Measured properties

As measured, In (tetragonal, adiabatic, 300 K) is found to have an elastic constant C12 of 40.06 GPa.